formula, source, hole mobility [cm²/(V s)]
"InAs (pure material, approximate guide value, 300 K)", lab-measured, 460
"CuInS2 (film, 1.2e+16 carriers per cm³, p-type, Cu/In = 1, successive ionic layer deposition)", lab-measured, 4.9
"Ag2Te (Fm-3m, β)", lab-measured, 18
"Cu2O (film, undoped, sputtered on quartz, annealed at 900 C, Hall)", lab-measured, 50
"InP (1e+16 carriers per cm³, p-type, acceptor-doped, approximate value, 300 K)", lab-measured, 95
"CoO (unactivated, drift, 1470 K)", lab-measured, 0.45
ZnSe, lab-measured, 40
"ZnO (film, 2e+19 carriers per cm³, In-N co-doped p-type, spray pyrolysis film, Hall)", lab-measured, 3